Values from experiment

composition & method & activation energy of diffusion [eV] \\
\hline
Ni (for Cu) & experiment & 2.6683 \\
Zr0.98Nb0.02 (for Nb, 1173 to 1523 K) & experiment & 1.23 \\